Laboratory data

compound, source, Curie temperature [°C]
Fe (99% Fe), measured, 770
Co0.5Fe2.5O4 (spinel), measured, 540
"Fe3C (Pnma, cementite)", measured, 167.6
"CoFe2O4 (Fd-3m, spinel)", measured, 523
"MnAs (pyrrhotite type, on heating; reappears at 34 C on cooling)", measured, 45
"Eu0.85Tm2.15Fe4.45Ga0.55O12 (film, garnet)", measured, 215
"Mn0.35Ni0.20Al0.45 (Pm-3m, kappa phase (CsCl type))", measured, 205
"CrO2 (P42/mnm, rutile)", measured, 116
Ni50.4Mn27.9Ga21.7, measured, 100
Fe (99.95 wt% Fe), measured, 770
Ba3Cu2Fe24O41, measured, 437
"Fe0.22Ni0.78 (78.5% Ni permalloy, taken as weight percent)", measured, 580
"CoFe2O4 (Fd-3m, powder, spinel, fine-grained, crystallites about 60 nm)", measured, 487
Ho, measured, -253
Li0.5Fe0.8Cr1.7O4 (spinel), measured, 155
Ba2Fe30O46 (X-type hexagonal ferrite), measured, 400
"Ni0.776Fe0.224 (78.5 wt% Ni, quenched from 600 C)", measured, 600
"Li0.35Zn0.2Ni0.1Fe2.35O4 (ceramic, spinel)", measured, 527
"Fe2O3 (γ (maghemite), cubic, varies with treatment)", measured, 675
Fe78Mo2B20 (amorphous), measured, 370
Mn2Sb (tetragonal Fe2As type), measured, 277
Fe0.9395Sn0.0605 (bcc), measured, 767.5
Y2Co17, measured, 913
Fe (α (bcc)), measured, 768